Experiment gives KSr2Nb5O15 (ceramic, tungsten bronze, textured 91%, RTGG) a piezoelectric coefficient d33 of 65 pC/N.
Experiments find that Ba0.85Ca0.15Ti0.9Zr0.1O3 (rhombohedral-orthorhombic-tetragonal coexistence, with 0.5 wt% Li2CO3 added) has a piezoelectric coefficient d33 of 493 pC/N.
Experiment gives Pb0.8Sn0.2Ti0.95Mn0.05O3 (ceramic, tetragonal perovskite) a piezoelectric coefficient d33 of 21 pC/N.
Experiment gives Bi0.47Na0.47Ba0.06TiO3 (ceramic, 001-textured 87%, Bi0.5Na0.5TiO3 template) a piezoelectric coefficient d33 of 299 pC/N.